formula	unit cell (experimental)
BaB6 (cubic hexaboride)	a = 4.268 Å
YBa2Cu3O6.64 (orthorhombic I)	a = 3.827 Å, b = 3.89 Å, c = 11.7 Å
CeO2 (Fm-3m, fluorite)	a = 5.42 Å
La5Si3	a = 7.95 Å